Reported measurements

When Mo (polycrystal, bcc, 293 K) is measured, the bulk modulus is 261 GPa.

Researchers measured Al2O3 (R-3c, α (corundum), third-order Birch-Murnaghan fit, K' = 0.9) and found that its bulk modulus is 239 GPa.

Researchers measured P (Pm-3m, powder, simple cubic, high-pressure phase, extrapolated to zero pressure) and found that its bulk modulus is 95 GPa.

Researchers measured Fe (approximate typical value) and found that its bulk modulus is 160 GPa.

Researchers measured Fe2SiO4 (Fd-3m, spinel, K' fixed at 4) and found that its bulk modulus is 196 GPa.

Researchers measured MgB2 and found that its bulk modulus is 147 GPa.

When CoF2 is measured, the bulk modulus is 102 GPa.

Researchers measured Sn and found that its bulk modulus is 54 GPa.

When Pt (Fm-3m, fcc) is measured, the bulk modulus is 288 GPa.

When KBr (Fm-3m) is measured, the bulk modulus is 15 GPa.

Researchers measured Fe and found that its bulk modulus is 158 GPa.

When CaO is measured, the bulk modulus is 117 GPa.

Researchers measured Ti and found that its bulk modulus is 107 GPa.

When AgBr (Fm-3m) is measured, the bulk modulus is 41 GPa.

Researchers measured Fe (α, isothermal, converted from measured adiabatic modulus, 1058 K) and found that its bulk modulus is 128 GPa.

When W (Im-3m, bcc) is measured, the bulk modulus is 319 GPa.

Researchers measured Ca and found that its bulk modulus is 17 GPa.

Researchers measured CaMoO4 (Reuss value from single-crystal elastic constants, 298 K) and found that its bulk modulus is 82 GPa.

Researchers measured CoCl2 and found that its bulk modulus is 23 GPa.

When Cs (isothermal) is measured, the bulk modulus is 1.7 GPa.

When NaCl (6-coordinated) is measured, the bulk modulus is 24 GPa.

When BN (hexagonal) is measured, the bulk modulus is 36 GPa.

Researchers measured C (P63/mmc, graphite) and found that its bulk modulus is 36 GPa.

Researchers measured Si (Fd-3m, diamond cubic) and found that its bulk modulus is 99 GPa.

Researchers measured I8Si44.5I1.5 (clathrate-I) and found that its bulk modulus is 95 GPa.

Researchers measured Mg2Pb and found that its bulk modulus is 39 GPa.

Researchers measured Li2SO4(H2O) (Reuss value from measured single-crystal elastic constants, 298 K) and found that its bulk modulus is 25 GPa.

When CsCl (Pm-3m, CsCl structure, 300 K) is measured, the bulk modulus is 17 GPa.

When CdO (Fm-3m, monteponite, isothermal, K' fixed at 4, 298 K) is measured, the bulk modulus is 148 GPa.

Researchers measured Mg2GeO4 (Fd-3m, spinel, adiabatic, 298 K) and found that its bulk modulus is 179 GPa.

When V (isothermal, pressure derivative fixed from ultrasonics) is measured, the bulk modulus is 154 GPa.

When Mg58.5Cu30.5Y11 (amorphous) is measured, the bulk modulus is 49 GPa.